Reported measurements

According to lab measurements, CuF2 (monoclinic) has a melting point of 836 °C.
According to lab measurements, SnS2 has a melting point of 869 °C.
According to lab measurements, Ti6Sn5 (β, congruent) has a melting point of 1494 °C.
According to lab measurements, Ca5(PO4)3OH (hydroxyapatite) has a melting point of 1670 °C.